composition & method & standard entropy [J/(mol K)] \\
\hline
Ca2Al4Si8O24(H2O)4 (wairakite, 298 K) & experiment & 801.4 \\
Fe2(SeO3)3 (298 K) & experiment & 272.4 \\
PdCl2 (298 K) & experiment & 105 \\
SnSO4 (rhomb, 298 K) & experiment & 138.6 \\
AlPO4 (298 K) & experiment & 91 \\
VO2Cl (298 K) & experiment & 96 \\
CdGeP2 & experiment & 135.6 \\
Sc2O3 (298 K) & experiment & 77.11 \\
Tl2SeO4 (uncertainty ±22, 298 K) & experiment & 214.4 \\
GaP (298 K) & experiment & 48.91 \\
Sn (α (grey tin), cubic, 298 K) & experiment & 44.3 \\
Hg2Br2 (I4/mmm, 298 K) & experiment & 218.7 \\
Ca2Mg5Si8O22(OH)2 (tremolite, 298 K) & experiment & 548.9 \\
Cs (Im-3m, bcc, 298 K) & experiment & 85.23 \\
Y6WO12 & experiment & 383 \\
Sb2O3 (cubic (senarmontite), 298 K) & experiment & 110 \\